Values from experiment

compound & method & density [g/cm³] \\
\hline
BN (hexagonal, theoretical (full) density) & experiment & 2.3 \\
FeS (P63/mmc, hexagonal, 300 K) & experiment & 4.7 \\
Zn3P2 (P42/nmc, tetragonal D5_9 type) & experiment & 4.5 \\
FeCr2S4 (daubréelite) & experiment & 3.8 \\
LiNiO2 & experiment & 4.8 \\
AgHoTe2 (tetragonal, AgGdTe2 type) & experiment & 7.6 \\
CaMn(CO3)2 (R-3, kutnahorite (dolomite structure)) & experiment & 3.1 \\
CsHSO4 (289 K) & experiment & 3.4 \\